formula & method & linear thermal expansion coefficient [10⁻⁶/K] \\
\hline
ThO2 (Fm-3m, fluorite, 293 to 1473 K) & experiment & 9.6 \\
CdI2 (313 K) & experiment & 29.16 \\
W (metallic wire) & experiment & 4.5 \\
Si3N4 (α, 298 to 1773 K) & experiment & 3.66 \\
BaTh(VO4)2 (monoclinic, along a, 298 K) & experiment & 6.9 \\
Al2O3 (ceramic, dense, 100% Al2O3, 298 to 1273 K) & experiment & 8.5 \\
Cu (polycrystal, hard drawn) & experiment & 16.7 \\
Y2Mo3O12 (orthorhombic, mean linear, dehydrated, 2 to 1073 K) & experiment & -9.36 \\